| compound | melting point [°C], experimental |
|---|---|
| CuBr | 489 |
| Th3Si2 (P4/mbm, D5a) | 1700 |
| B (β-rhombohedral) | 2050 |
| Rb2MoO4 | 919 |
| Mg3In | 484 |
| FeBr3(H2O)6 | 27 |
| ClO2 (solid, triple point) | -59 |
| NbBr5 | 268 |
| CsCl | 646 |
| NaI(H2O)2 (melts with decomposition) | 68.9 |
| CaGd3F11 (γ, cubic) | 1300 |
| P2H4 | -99 |
| UO2 | 2860 |
| N3Br (solid) | -45 |
| AuMg3 | 830 |
| K2MoO4 | 922 |
| Cs2HgSn3Se8 (orthorhombic) | 595 |
| Ga3Pr5 (incongruent) | 855 |
| YbIn4Se7 (congruent) | 930 |
| Ti (β) | 1663 |
| Tb (distilled metal) | 1356 |
| Ca2AlF7 | 850 |
| Nb3Sn (A15, incongruent, peritectic, phase forms near 22 at.% Sn) | 2130 |
| Bi24B2O39 (sillenite) | 628 |